Co (300 K) was studied experimentally, and its resistivity equals 6.2 μΩ cm.
Cu0.951Zn0.049 (5 wt% Zn, 293 K) was studied experimentally, and its resistivity equals 3 μΩ cm.
As measured, Cr (Im-3m, A2 (bcc), 293 K) is found to have a resistivity of 14 μΩ cm.
As measured, W (Pm-3n, β-W (A15), metastable phase stabilised by small amounts of oxygen) is found to have a resistivity of 200 μΩ cm.